Reported measurements

As measured, WC is found to have a microindentation hardness of 1500 kgf/mm².

NaMg3Al6(Si6O18)(BO3)3(OH)4 (dravite, natural, 10.12 wt% MgO, 0.72 wt% iron oxides) was studied experimentally, and its microindentation hardness equals 1210 kgf/mm².

As measured, Si3N4 (ceramic) is found to have a microindentation hardness of 2200 kgf/mm².

As measured, CrN (load 50 g) is found to have a microindentation hardness of 1090 kgf/mm².

As measured, VN (face-centred cubic) is found to have a microindentation hardness of 1520 kgf/mm².

Mo2C (hexagonal) was studied experimentally, and its microindentation hardness equals 1800 kgf/mm².

HfB2 (hexagonal) was studied experimentally, and its microindentation hardness equals 2900 kgf/mm².

As measured, MoB2 (load 50 g) is found to have a microindentation hardness of 1200 kgf/mm².

As measured, ZrN0.85 (load 100 g) is found to have a microindentation hardness of 1480 kgf/mm².

Cu2SnS3 (ZnS type, usually 50 g load) was studied experimentally, and its microindentation hardness equals 283 kgf/mm².

As measured, Ni (polycrystal, melted and wrought, grain size 18 um, 298 K) is found to have a microindentation hardness of 91 kgf/mm².

FeSi2 (load 50 g) was studied experimentally, and its microindentation hardness equals 1070 kgf/mm².

Al2Ca was studied experimentally, and its microindentation hardness equals 430 kgf/mm².

HfC was studied experimentally, and its microindentation hardness equals 2800 kgf/mm².

CuInSe2 (10 and 20 g loads) was studied experimentally, and its microindentation hardness equals 185 kgf/mm².

As measured, Zr0.88Y0.24O2.12 (cubic, load 200 g, along [111]) is found to have a microindentation hardness of 1460 kgf/mm².